Reported measurements

CsI (at 589 nm, 8-coordinate polymorph) | experimental | refractive index 1.788
Ni (film, at 540 nm, evaporated) | experimental | refractive index 1.85
SiO2 (P42/mnm, at 589 nm, stishovite, in the basal plane, 293 K) | experimental | refractive index 1.799
Cu(UO2)2(PO4)2(H2O)8 (at 515 nm, torbernite, air dried to 8 H2O, along c) | experimental | refractive index 1.634
AlSb (F-43m, at 750 nm, zincblende) | experimental | refractive index 3.7
NaBSi2O6(H2O) (P21, at 589 nm, searlesite, middle principal value) | experimental | refractive index 1.531
Al2(SO4)3(H2O)18 (at 589 nm, greatest principal value) | experimental | refractive index 1.496
NaCl (average index) | experimental | refractive index 1.55
Ca(NO3)2(H2O)4 (at 589 nm, monoclinic, least principal value, 298 K) | experimental | refractive index 1.465
AlN (film, wavelength 1-8 um) | experimental | refractive index 2.1
Si3N4 (P31c, at 589 nm, α, along c) | experimental | refractive index 2.02
HgS (at 589 nm, cinnabar, greatest principal value) | experimental | refractive index 3.27
Rb2Ni(SO4)2(H2O)6 (at 589 nm, least principal value, 298 K) | experimental | refractive index 1.4895
Na2CO3(H2O)10 (monoclinic, single value) | experimental | refractive index 1.425
NH4H2PO4 (at 400 nm, in air, along c) | experimental | refractive index 1.492
Ca2B6O11(H2O)5 (at 486 nm, colemanite, middle principal value) | experimental | refractive index 1.5981